According to lab measurements, PbMoO4 (wulfenite, 298 K) has an elastic constant C16 of -13.6 GPa.